compound, source, interstitial migration energy [eV]
"ZnO (singly ionised zinc interstitial donor, for Zn, 453 to 623 K)", experimental, 0.55
Ga (for Ga), experimental, 0.073
"NaNO3 (for Na, 393 to 573 K)", experimental, 0.94
"Pt (fcc, for Pt)", experimental, 0.063
"SrF2 (Fm-3m, fluorite, for F)", experimental, 1
"BaF2 (Fm-3m, fluorite, for F)", experimental, 0.77
"AgBr (collinear interstitialcy jump enthalpy, for Ag)", experimental, 0.04
"BaF2 (enthalpy, for F)", experimental, 0.79
"Si (positively charged self-interstitial, boron-implanted, for Si, 370 to 420 K)", experimental, 0.85